Q: What Néel temperature has been measured for Au48.1Mn51.9?
A: 500 K.

Task: give the experimental result for Na0.7FePO4 (Pnma, powder, olivine, midpoint of asymmetry step).
Answer: Néel temperature 64.5 K